Reported measurements

## CuF2 (298 K)
Experimental results
formation enthalpy: -539 kJ/mol

## LiUO3 (298.15 K)
Experimental results
formation enthalpy: -1522.3 kJ/mol

## PbO (red, 298 K)
Experimental results
formation enthalpy: -218.9 kJ/mol

## MgF2 (298 K)
Experimental results
formation enthalpy: -1124.2 kJ/mol

## CdTeO3 (crystalline)
Experimental results
formation enthalpy: -645.6 kJ/mol

## HgCl (tetragonal, 298 K)
Experimental results
formation enthalpy: -132.6 kJ/mol

## RbI (cubic, 298 K)
Experimental results
formation enthalpy: -334 kJ/mol

## AgP3
Experimental results
formation enthalpy: -69.49 kJ/mol

## Fe3O4 (α (magnetite), 298 K)
Experimental results
formation enthalpy: -1117 kJ/mol

## WSi2 (I4/mmm, MoSi2-type, C11b, 298 K)
Experimental results
formation enthalpy: -92 kJ/mol

## Al(OH)3 (298 K)
Experimental results
formation enthalpy: -1287 kJ/mol

## HgO (montroydite (red, orthorhombic), 298.15 K)
Experimental results
formation enthalpy: -90.83 kJ/mol